Values from experiment

- Si (neutral-vacancy component of diffusivity, for As): diffusion prefactor D0 (experimental) 0.066 cm²/s
- Ti (Im-3m, β (bcc), straight-line Arrhenius fit, for Ti): diffusion prefactor D0 (experimental) 0.00045 cm²/s
- Nb (bcc, dilute limit, lowest of three temperature ranges, for H): diffusion prefactor D0 (experimental) 9e-05 cm²/s
- Fe (Im-3m, α, for Cr): diffusion prefactor D0 (experimental) 1.48 cm²/s
- Au (fcc, monovacancy term of two-exponential fit, for Au): diffusion prefactor D0 (experimental) 0.04 cm²/s
- Nb (for Ta, 1376 to 2346 K): diffusion prefactor D0 (experimental) 1 cm²/s
- CuFeS2 (chalcopyrite, natural mineral, Messina, for Fe): diffusion prefactor D0 (experimental) 5.4e-12 cm²/s
- CaF2 (Fm-3m, fluorite, intrinsic, for F): diffusion prefactor D0 (experimental) 50 cm²/s
- Si (intrinsic, low impurity concentration, for B): diffusion prefactor D0 (experimental) 0.76 cm²/s
- KCl (low-temperature region, approximate, for Kr, 448 to 523 K): diffusion prefactor D0 (experimental) 8e-05 cm²/s
- Fe (α, for Be, 1073 to 1773 K): diffusion prefactor D0 (experimental) 17 cm²/s
- Nb (polycrystal, for O, 296 to 1818 K): diffusion prefactor D0 (experimental) 0.0056 cm²/s
- Nb (for K, 1173 to 1373 K): diffusion prefactor D0 (experimental) 2.38e-07 cm²/s
- Pb (for Pb): diffusion prefactor D0 (experimental) 0.281 cm²/s
- CdS (for Cu, 673 to 1023 K): diffusion prefactor D0 (experimental) 0.0016 cm²/s
- SiO2 (amorphous, water diffusion traced by deuterium, annealed in heavy water vapour at 355 mbar, for D2O): diffusion prefactor D0 (experimental) 2.3e-06 cm²/s